Q: What electron mobility has been measured for Al0.3Ga0.7As?
A: 1000 cm²/(V s).

Q: What electron mobility has been measured for HgBr0.5I1.5 (orthorhombic)?
A: 0.45 cm²/(V s).

Q: What electron mobility has been measured for Zn0.99Ga0.01O (film, 1 at.% Ga-doped ZnO target, degenerate n-type, Hall, 298 K)?
A: 14.83 cm²/(V s).

Task: give the experimental result for Cd3As2 (2e+18 carriers per cm³, n-type, degenerate, approximate value, Hall, 300 K).
Answer: electron mobility 20000 cm²/(V s)

Task: give the experimental result for Hg0.2Cd0.8Te (F-43m, zincblende, approximate, 300 K).
Answer: electron mobility 2000 cm²/(V s)

Q: What electron mobility has been measured for GaSb (film, n-type, lightly Te-doped, MBE layer on GaAs, highest value, Hall, 77 K)?
A: 12600 cm²/(V s).

Task: give the experimental result for InP (relatively pure samples, Hall, 300 K).
Answer: electron mobility 6460 cm²/(V s)

Q: What electron mobility has been measured for InGaZnO4 (amorphous, film, low-quality film (low laser fluence), annealed at 400 C, Hall)?
A: 10 cm²/(V s).

Q: What electron mobility has been measured for CdIn2S4 (1.5e+16 carriers per cm³, grown from melt with S excess, Hall, 120 K)?
A: 33 cm²/(V s).

Q: What electron mobility has been measured for In0.53Ga0.47As (film, 2.3e+16 carriers per cm³, not intentionally doped, n-type, LPE on semi-insulating InP, Hall, 77 K)?
A: 16300 cm²/(V s).

Task: give the experimental result for Ag2S (1.6e+14 carriers per cm³, α, approximate).
Answer: electron mobility 100 cm²/(V s)

Q: What electron mobility has been measured for GaAs (semi-insulating, Cr-doped, Hall, 296 K)?
A: 4600 cm²/(V s).

Task: give the experimental result for Hg0.9Cd0.1Te (polycrystal, 2e+17 carriers per cm³, n-type).
Answer: electron mobility 20000 cm²/(V s)

Q: What electron mobility has been measured for ZnO (film, 1e+17 carriers per cm³, n-type, as-deposited by pulsed laser deposition, in the basal plane, Hall, 300 K)?
A: 16.1 cm²/(V s).

Task: give the experimental result for GaAs (film, MBE-grown epitaxial layer, highest observed, Hall, 77 K).
Answer: electron mobility 126000 cm²/(V s)

Task: give the experimental result for ZnO (film, Ga-doped, sputtered, polycrystalline c-axis textured, Hall, 298 K).
Answer: electron mobility 7.26 cm²/(V s)

Task: give the experimental result for CdSe (undoped, 300 K).
Answer: electron mobility 650 cm²/(V s)

Q: What electron mobility has been measured for ZnO (film, Al-doped, 0.5% Al, RF sputtered)?
A: 44 cm²/(V s).

Task: give the experimental result for CuInS2.
Answer: electron mobility 200 cm²/(V s)

Q: What electron mobility has been measured for GaAs (film, 1.5e+15 carriers per cm³, n-type epitaxial layer, 3 kG, carrier density at 300 K, Hall, 77 K)?
A: 57000 cm²/(V s).

Q: What electron mobility has been measured for BaTiO3 (oxygen-deficient, approximate value, Hall)?
A: 0.1 cm²/(V s).

Q: What electron mobility has been measured for InAs (film, 2.2e+16 carriers per cm³, undoped, 1.2 um MBE film on mismatched GaAs(100), Hall, 298 K)?
A: 9000 cm²/(V s).

Q: What electron mobility has been measured for Si (donor density up to about 1e15 cm-3, 300 K)?
A: 1400 cm²/(V s).

Task: give the experimental result for GaAs (film, n-type, vapor phase epitaxial, 1.62e14 cm-3 carriers at 300 K, Hall, 77 K).
Answer: electron mobility 153000 cm²/(V s)